Measured properties

## KF (Fm-3m, halite type, X-ray density)
Measured results
density: 2.524 g/cm³

## Sn9.52Bi10.96Se26 (monoclinic, calculated from X-ray cell)
Measured results
density: 6.791 g/cm³

## Mn3(AsO4)(OH)4 (flinkite, natural mineral with minor Mg, Ca, Fe, Sb)
Measured results
density: 3.87 g/cm³

## Ce (288 to 298 K)
Measured results
density: 6.9 g/cm³

## Co3S4 (Fd-3m, spinel, from unit cell)
Measured results
density: 4.869 g/cm³

## Cs2U4O12 (Fd-3m, γ, cubic, calculated from X-ray cell, 973 to 1273 K)
Measured results
density: 6.61 g/cm³

## CaSiO3 (wollastonite (β))
Measured results
density: 2.9 g/cm³

## NaPO3 (amorphous, melt-quenched glass)
Measured results
density: 2.51 g/cm³